Reported measurements

compound	unit cell (experimental)
Sr2FeO3Cl (P4/nmm)	a = 3.92 Å, c = 14.3 Å
HoTe2 (P4/nmm, Cu2Sb type)	a = 4.26 Å, c = 8.87 Å
Ba5(PO4)3F (apatite)	a = 10.16 Å, c = 7.69 Å
CuFeAlO4 (Fd-3m, polycrystal, spinel, 298 K)	a = 8.23 Å
Pr2O3 (P-3m1, trigonal)	a = 3.86 Å, c = 6.01 Å
SmF3 (P63/mmc, LaF3 type (tysonite))	a = 4.02 Å, c = 7.12 Å
Ce7O12 (R-3, Pr7O12 type, hexagonal axes)	a = 10.37 Å, c = 9.67 Å
NiMgSb (cubic fluorite-like)	a = 6.05 Å
Ni3Ga2 (P63/mmc, γ (high-temperature), Ni2In type)	a = 4 Å, c = 4.98 Å
GdAlO3 (GdFeO3-type perovskite, ambient conditions)	a = 5.25 Å, b = 5.3 Å, c = 7.44 Å
Y2CaBe2Si2O10 (minasgeraisite-(Y))	a = 9.83 Å, b = 7.56 Å, c = 4.7 Å
Bi (R-3m, A7, 78 K)	a = 4.54 Å, c = 11.81 Å